Measured properties

composition, source, monoclinic angle β [°]
NaSrBO3 (β), experimental, 102.12
Tb2O3 (monoclinic), experimental, 100.2
VO2 (M2), experimental, 91.3
CaIn2(PO4)2(HPO4), experimental, 91.2
"CaNi(SiO3)2 (diopside type, given as the acute angle)", experimental, 74.2
CaB2O2(OH)4 (vimsite), experimental, 92
Na6FeAl4Si8O26 (naujakasite), experimental, 113.7
CaAl2(PO4)2(OH)2(H2O) (gatumbaite), experimental, 91